## Nd (effective value at T near half the Debye temperature, calorimetric)
Experimental results
Debye temperature: 150 K

## Zn (Debye fit where heat capacity is half the Dulong-Petit value, calorimetric)
Experimental results
Debye temperature: 234 K